Laboratory data

Experiments find that K2PdCl4 (298 K) has a formation enthalpy of -1083.6 kJ/mol.